zinc monoselenide
Band gap: 2.7 eV

K2Ag2SnSe4
Band gap: 1.8 eV